{"formula": "Fe (α, bcc, along [110])", "source": "measured", "Young's modulus [GPa]": 222}
{"formula": "TiN (film, fcc, RF magnetron sputtered)", "source": "measured", "Young's modulus [GPa]": 320}
{"formula": "Cd (P63/mmc, close-packed hexagonal)", "source": "measured", "Young's modulus [GPa]": 55}
{"formula": "ZrB2 (film, hexagonal, sputtered nanocrystalline coating, 8 nm crystallites)", "source": "measured", "Young's modulus [GPa]": 399.4}
{"formula": "AlN (film, 298 K)", "source": "measured", "Young's modulus [GPa]": 323}
{"formula": "Zr (483 K)", "source": "measured", "Young's modulus [GPa]": 82}
{"formula": "ZnS (polycrystal, multispectral grade, 293 K)", "source": "measured", "Young's modulus [GPa]": 88}
{"formula": "Mo (fibre, 298 K)", "source": "measured", "Young's modulus [GPa]": 353}
{"formula": "Fe (300 K)", "source": "measured", "Young's modulus [GPa]": 214}
{"formula": "Ag (fcc)", "source": "measured", "Young's modulus [GPa]": 77.2}
{"formula": "Pb (polycrystal, annealed)", "source": "measured", "Young's modulus [GPa]": 16}
{"formula": "CrN (cubic)", "source": "measured", "Young's modulus [GPa]": 400}
{"formula": "Si3N4 (ceramic, hot-pressed, purity above 95%)", "source": "measured", "Young's modulus [GPa]": 310}
{"formula": "CdTe (F-43m, zincblende, isotropic polycrystal average)", "source": "measured", "Young's modulus [GPa]": 41}
{"formula": "Hf (hcp)", "source": "measured", "Young's modulus [GPa]": 141}
{"formula": "W (bulk form, not whisker)", "source": "measured", "Young's modulus [GPa]": 400}
{"formula": "Al2O3 (hexagonal)", "source": "measured", "Young's modulus [GPa]": 350}
{"formula": "Mg", "source": "measured", "Young's modulus [GPa]": 41.2}
{"formula": "Mg", "source": "measured", "Young's modulus [GPa]": 41}
{"formula": "MgO (along [110], 293 K)", "source": "measured", "Young's modulus [GPa]": 309.6}
{"formula": "TiN (film, 1.6 um film on steel, 2 min pre-sputtering, possible micro-defects)", "source": "measured", "Young's modulus [GPa]": 435}
{"formula": "Pd (annealed)", "source": "measured", "Young's modulus [GPa]": 110.32}
{"formula": "Al2O3 (R-3c, ceramic, α, >99.8% alumina, grain size 3-6 um)", "source": "measured", "Young's modulus [GPa]": 380}
{"formula": "Cu0.656Zn0.344 (polycrystal, annealed at 600 C, traces of Fe and Pb, 298 K)", "source": "measured", "Young's modulus [GPa]": 100}